Experimental results

Experiment gives Gd3Ga5O12 (Nd-doped) a density of 7090 kg/m³. Experiments find that Ge (Fd-3m, diamond) has a density of 5400 kg/m³.